Laboratory data

Task: give the experimental result for Mo0.85Re0.15S2 (4f7/2, Re-Re dimer, for Re).
Answer: core-level binding energy 41.2 eV

Task: give the experimental result for La (4s, for La).
Answer: core-level binding energy 274.7 eV